Measured properties

compound	unit cell (measured)
ReP2O7 (Pa-3, cubic)	a = 7.94 Å
Al20Cu2Mn3 (orthorhombic)	a = 24.2 Å, b = 12.5 Å, c = 7.75 Å
U3O8 (α')	a = 4.14 Å, b = 11.82 Å, c = 6.82 Å
Fe (Im-3m, δ, bcc, 1663 K)	a = 2.94 Å
Cu11Sb2 (P63/mmc, η (A3))	a = 2.68 Å, c = 4.32 Å
Mg6.6Fe0.4(SiO4)3F(OH) (humite)	a = 4.74 Å, b = 10.26 Å, c = 20.85 Å
PtTi3 (Pm-3n, A15)	a = 5.03 Å
Ca4(PO4)2O (monoclinic (hilgenstockite), 298 K)	a = 7.02 Å, b = 11.99 Å, c = 9.47 Å